Task: give the experimental result for Mn3Ge (P63/mmc, hexagonal DO19).
Answer: unit cell a = 5.36 Å, c = 4.32 Å

Task: give the experimental result for Au3Hg (P63/mmc, A3).
Answer: unit cell a = 2.91 Å, c = 4.78 Å

Q: What unit cell has been measured for Tc (P63/mmc, hcp, 298 K)?
A: a = 2.73 Å.

Q: What unit cell has been measured for PH3 (Pn-3, cubic, low-temperature solid)?
A: a = 6.32 Å.

Task: give the experimental result for AgHgSI (high-temperature orthorhombic).
Answer: unit cell b = 8.477 Å

Q: What unit cell has been measured for Gd2Pb(SiS4)2 (powder)?
A: a = 8.863 Å, c = 26.185 Å.

Q: What unit cell has been measured for Fe2B (tetragonal)?
A: a = 5.11 Å.

Task: give the experimental result for K2SiF6 (Fm-3m, hieratite).
Answer: unit cell a = 8.134 Å